Experimental results

composition & method & thermal conductivity [W/(m K)] \\
\hline
Si3N4 (ceramic) & experiment & 18.4 \\
SiC (ceramic, alpha, sintered, 673 K) & experiment & 61.5 \\
GaAs & experiment & 43.9 \\
ThO2 (ceramic, sintered, 1273 K) & experiment & 2.9 \\